Task: give the experimental result for BaCrO3 (R-3m, 27R, Cr(1)-O(1), for Cr-O).
Answer: bond length 1.927 Å

Q: What bond length has been measured for PaOBr3 (C2, to Br(1), for Pa-Br)?
A: 2.69 Å.

Q: What bond length has been measured for SiO2 (common to silica forms except fibrous, for Si-O)?
A: 1.6 Å.

Q: What bond length has been measured for I2O5 (I2-O4, terminal, for I-O)?
A: 1.79 Å.